The gap is 1.2 eV in cuprous selenide, against 1.04 eV in copper(I) telluride.